Laboratory data

formula	work function (experimental) [eV]
C60 (fcc)	4.7
Si (polycrystal, heavily doped p+ polysilicon)	5.05
W ((100) face, effective value, above 2500 K)	4.56
In (approximate)	4.1